{"formula": "LiNbO3 (R3c, at 633 nm, near-stoichiometric, in the basal plane)", "source": "experimental", "refractive index": 2.288}
{"formula": "(NH4)2Mg(SO4)2(H2O)6 (at 656.3 nm, boussingaultite, least principal value)", "source": "experimental", "refractive index": 1.4689}
{"formula": "MnSiO3 (at 589 nm, rhodonite, single value for birefringent mineral)", "source": "experimental", "refractive index": 1.73}
{"formula": "Sn(TaO3)2 (at 589 nm, middle principal value)", "source": "experimental", "refractive index": 2.418}
{"formula": "Pb2Mn2Si2O9 (at 589 nm, kentrolite, middle principal value)", "source": "experimental", "refractive index": 2.2}
{"formula": "CaSO4(H2O)2 (at 671 nm, gypsum, middle principal value, 285 K)", "source": "experimental", "refractive index": 1.5201}
{"formula": "CdSe (at 633 nm, in the basal plane)", "source": "experimental", "refractive index": 2.74}
{"formula": "HAl(UO2)4(PO4)4(H2O)16 (at 589 nm, sabugalite, middle principal value)", "source": "experimental", "refractive index": 1.581}
{"formula": "Al2Si4O10(OH)2 (at 589 nm, pyrophyllite, least principal value)", "source": "experimental", "refractive index": 1.56}
{"formula": "PbO (at 671 nm, average of principal indices)", "source": "experimental", "refractive index": 2.621}
{"formula": "Na2Al2Si3O10(H2O)2 (at 589 nm, natrolite, average for natural mineral, middle principal value)", "source": "experimental", "refractive index": 1.481}
{"formula": "LiNbO3 (R3c, at 420 nm, along c, 298 K)", "source": "experimental", "refractive index": 2.3038}
{"formula": "HgS (at 762 nm, cinnabar, along c)", "source": "experimental", "refractive index": 3.065}
{"formula": "CdS", "source": "experimental", "refractive index": 2.38}
{"formula": "SrSO4 (at 589 nm, celestite, anisotropic crystal)", "source": "experimental", "refractive index": 1.6237}
{"formula": "HfO2 (film, at 230 nm)", "source": "experimental", "refractive index": 2.15}
{"formula": "Na3VO4(H2O)10 (at 589 nm, along c, 298 K)", "source": "experimental", "refractive index": 1.5475}
{"formula": "NiSO4(H2O)6 (at 656 nm, α, in the basal plane)", "source": "experimental", "refractive index": 1.5078}
{"formula": "Pb8As2O13(H2O)0.5 (at 589 nm, single value for birefringent crystals, 293 K)", "source": "experimental", "refractive index": 2.22}
{"formula": "(NH4)2SO4 (visible light, dry salt)", "source": "experimental", "refractive index": 1.52}
{"formula": "(NH4)2Mg(SO4)2(H2O)6 (at 656 nm, greatest principal value)", "source": "experimental", "refractive index": 1.4751}
{"formula": "CdF2 (at 1064 nm)", "source": "experimental", "refractive index": 1.57}
{"formula": "Ba(ClO4)2(H2O)3 (hexagonal, single value)", "source": "experimental", "refractive index": 1.533}
{"formula": "Fe(UO2)2(PO4)2(H2O)8 (at 589 nm, bassetite, least principal value)", "source": "experimental", "refractive index": 1.603}